By experiment, one obtains for Pb7As9S20 (P21, rathite III) a density of 5.38 g/cm³.
By experiment, one obtains for LiBrO2(H2O) (Pbca) a density of 2.65 g/cm³.